As measured, Mn2NaSi3O8(OH) (P-1, serandite) is found to have a density of 3.32 g/cm³. NiS2 (Pa-3, pyrite type, X-ray density) was studied experimentally, and its density equals 4.437 g/cm³. La6PdGe2S14 (monoclinic, 173 K) was studied experimentally, and its density equals 4.731 g/cm³. As measured, LuC2 is found to have a density of 8.728 g/cm³. As measured, Ba2NaNb5O15 is found to have a density of 5.39 g/cm³. Th (cubic, 298 K) was studied experimentally, and its density equals 11.7 g/cm³. As measured, La3Nb0.5Ga5.5O14 (P321, langasite type, 298 K) is found to have a density of 5.95 g/cm³. K2Cr2O7 (triclinic, 298 K) was studied experimentally, and its density equals 2.68 g/cm³. UO2 (298 K) was studied experimentally, and its density equals 10.97 g/cm³. As measured, BiB3O6 (C2, α) is found to have a density of 5.033 g/cm³. As measured, Fe(H2O)2BP2O8(H2O) (hexagonal, calculated from X-ray cell) is found to have a density of 2.543 g/cm³. As measured, SnO2 (P42/mnm, cassiterite, specific gravity, rounded) is found to have a density of 7 g/cm³. Na2K3Ca10Al15(PO4)21(OH)7(H2O)26 (englishite, monoclinic, calculated from X-ray cell) was studied experimentally, and its density equals 2.67 g/cm³. Pb (approximate average value, 277 K) was studied experimentally, and its density equals 11.34 g/cm³. As measured, Sb2S3 (stibnite, specific gravity) is found to have a density of 4.5 g/cm³. As measured, Ga (listed as specific gravity) is found to have a density of 5.904 g/cm³. As measured, Ba3MnTa2O9 (ceramic, hexagonal perovskite) is found to have a density of 7.709 g/cm³. As measured, BeAl2O4 (chrysoberyl, synthetic alexandrite, specific gravity) is found to have a density of 3.71 g/cm³. Na2Ca(CO3)2 (P63/mmc, zemkorite, X-ray density) was studied experimentally, and its density equals 2.47 g/cm³. MgO (Fm-3m, periclase) was studied experimentally, and its density equals 3.59 g/cm³. CaHPO4(H2O)2 (brushite) was studied experimentally, and its density equals 2.3 g/cm³. As measured, Ti3SiC2 (theoretical (full) density) is found to have a density of 4.53 g/cm³. As measured, Li1.22Ag0.78ZnSnS4 (orthorhombic) is found to have a density of 3.797 g/cm³. As measured, CuCl (nantokite, measured specific gravity) is found to have a density of 4.14 g/cm³.